CuNbO₃ (monoclinic)
Band gap: 2.0 eV

Nb₃Sn
Band gap: 0 eV